Reported measurements

BeO (ceramic, 99.5% purity beryllia) by measurement -> linear thermal expansion coefficient 7.7 10⁻⁶/K